Measured properties

ZnO (film, after 600 C 1 h air anneal, absorption edge, optical transmittance) | lab-measured | optical gap 3.22 eV